Experimental results

compound & method & magnetic order \\
\hline
BaFe18O27 (hexagonal ferrite) & experiment & ferrimagnetic \\